Experimental results

[experimental] Ag2Te (face-centred cubic, 523 K): unit cell = a = 6.572 Å
[experimental] YbZn2 (powder, orthorhombic, 298 K): unit cell = a = 4.575 Å, b = 7.327 Å, c = 7.569 Å
[experimental] CoCl0.167Br0.333(OH)1.5 (P-3m1, C6 (CdI2 type)): unit cell = a = 3.28 Å, c = 5.6 Å
[experimental] LiCe9(SiO4)6O2 (P63/m, powder, apatite): unit cell = a = 9.623 Å, c = 7.091 Å
[experimental] K2Cu(Cu3O)2(PO4)4 (triclinic shchurovskyite-type archetype): unit cell = a = 5.779 Å, b = 8.261 Å, c = 8.372 Å
[experimental] OsGe2: unit cell = a = 8.99 Å, b = 3.09 Å, c = 7.69 Å
[experimental] BaHgSnS4 (β, orthorhombic): unit cell = b = 10.804 Å
[experimental] Ge7SnSb2Te7Se4 (rhombohedral, hexagonal setting): unit cell = a = 4.181 Å
[experimental] NbTe2 (monoclinic, distorted octahedral): unit cell = a = 19.39 Å, b = 3.64 Å, c = 9.375 Å
[experimental] VSe (P63/mmc, NiAs type, composition may deviate from nominal): unit cell = a = 3.58 Å, c = 5.98 Å
[experimental] Ti5Si3 (hexagonal): unit cell = a = 7.44 Å, c = 5.13 Å
[experimental] Be0.07Mg0.21Zn0.72O (P63mc, film, wurtzite): unit cell = c = 5.08 Å
[experimental] FeO(OH) (goethite): unit cell = a = 4.6 Å, b = 9.96 Å, c = 3.02 Å
[experimental] Dy2Ti2O7 (Fd-3m): unit cell = a = 10.124 Å
[experimental] AsI3 (R-3, BiI3 type, rhombohedral, hexagonal axes): unit cell = a = 7.187 Å, c = 21.39 Å
[experimental] Pu2Th (orthorhombic, tentative cell): unit cell = a = 9.82 Å, b = 8.164 Å, c = 6.681 Å